{"formula": "KAlSi3O8 (at 589 nm, microcline, anisotropic crystal)", "source": "lab-measured", "refractive index": 1.53}
{"formula": "GaN (P63mc, at 532 nm, wurtzite)", "source": "lab-measured", "refractive index": 2.41}
{"formula": "Zn2SiO4 (Imma, at 589 nm, beta (modified spinel), least principal value)", "source": "lab-measured", "refractive index": 1.75}
{"formula": "BeCl2 (293 K)", "source": "lab-measured", "refractive index": 1.719}
{"formula": "Al2O3 (R-3c, corundum, ruby (Cr-doped) gemstone)", "source": "lab-measured", "refractive index": 1.77}
{"formula": "AgCl (at 700 nm, 297 K)", "source": "lab-measured", "refractive index": 2.0459}
{"formula": "ZrO2 (film, at 550 nm, substrate at 303 K)", "source": "lab-measured", "refractive index": 1.97}
{"formula": "TiO2 (film, at 600 nm, substrate at 400 C)", "source": "lab-measured", "refractive index": 2.52}